Values from experiment

composition	density (measured) [g/cm³]
B (R-3m, β-rhombohedral, 293 K)	2.35
PbMoO4 (wulfenite, mineral, given as specific gravity)	6.8
MoI2 (298 K)	5.28
Y2O3 (Ia-3, cubic C-type (bixbyite))	5.03
Ho (298 K)	8.781
CaMnSi2O6 (C2/c, johannsenite)	3.52
GeSb6Te10 (trigonal, X-ray density)	6.512
Sb (initial density of shock-compression sample)	6.69
KCoO2 (P4/nmm, powder, tetragonal, directly measured, not X-ray density)	3.65
SiC (ceramic, sintered substrate)	3.2
KMg3AlSi3O10(OH)2 (phlogopite, natural crystal, 298 K)	2.82
FeS2 (α)	5.03
SiC (F-43m, 3C (zincblende))	3.2
Ni3GaSb (ε, hexagonal, calculated from lattice parameters)	8.56
FeCl3C6.87 (stage 1 graphite intercalation compound, from HOPG)	2.39
CsI (Na- or Tl-doped scintillator)	4.51
TaP	10.9
NaCaB5O9(H2O)8 (ulexite)	1.95
Mg3(PO4)2B2O3(H2O)8 (lüneburgite)	2.05
AlPO4 (monoclinic, calculated from X-ray cell)	2.222
Ce3InS6 (La3InS6 type, directly measured density)	5.18
CuI (F-43m, marshite, measured specific gravity)	5.68
Sn (white)	7.28
CsBr (cubic)	4.5